{"formula": "Be3Al2Si6O18 (at 589 nm, beryl (emerald), natural emerald, Cr-bearing, typical value, in the basal plane)", "source": "measured", "refractive index": 1.583}
{"formula": "Pb2(CrO4)O (C2/m, at 671 nm, phoenicochroite, greatest principal value)", "source": "measured", "refractive index": 2.65}
{"formula": "TiO2 (I41/amd, powder, anatase, filler pigment, single average value)", "source": "measured", "refractive index": 2.55}
{"formula": "CoSO4(H2O)7 (bieberite)", "source": "measured", "refractive index": 1.477}
{"formula": "K4Fe(CN)6 (Cmmm, at 589 nm, orthorhombic, middle principal value)", "source": "measured", "refractive index": 1.589}
{"formula": "Ca4Al6Si6O24CO3 (at 589 nm, meionite, greatest principal value)", "source": "measured", "refractive index": 1.595}
{"formula": "MgB6O10(H2O)5 (Pbca, at 589 nm, aksaite, least principal value)", "source": "measured", "refractive index": 1.472}
{"formula": "TlCl (at 750 nm, 298 K)", "source": "measured", "refractive index": 2.198}
{"formula": "PbUO2SiO4(H2O) (at 589 nm, kasolite)", "source": "measured", "refractive index": 1.91}
{"formula": "SrAl2Si2O8 (at 589 nm, synthetic fibres, feldspar structure uncertain, greatest principal value)", "source": "measured", "refractive index": 1.586}
{"formula": "Rb2Cu(SO4)2(H2O)6 (P21/c, at 589 nm, least principal value)", "source": "measured", "refractive index": 1.4886}
{"formula": "MgF2 (film, nominal visible value)", "source": "measured", "refractive index": 1.38}
{"formula": "CdGeP2 (at 12500 nm, along c, 300 K)", "source": "measured", "refractive index": 3.1332}
{"formula": "KNbO3 (at 2000 nm, orthorhombic, least principal value)", "source": "measured", "refractive index": 2.0899}
{"formula": "(NH4)0.635K0.365Al(SO4)2(H2O)12 (at 589 nm)", "source": "measured", "refractive index": 1.4586}
{"formula": "Mn5Si5O15 (P-1, at 589 nm, vittingeite, least principal value)", "source": "measured", "refractive index": 1.725}